Reported measurements

formula & method & work function [eV] \\
\hline
Th (Fm-3m, α (fcc)) & experiment & 3.49 \\
Si (approximate, said to be independent of doping) & experiment & 4.8 \\
CeB6 (approximate value) & experiment & 2.5 \\
Al ((111) face, clean metal) & experiment & 4.48 \\